| composition | size of the conduction band offset [eV], lab-measured |
|---|---|
| Ga0.51In0.49P (with GaAs, Ga0.51In0.49P's edge is higher) | 0.2 |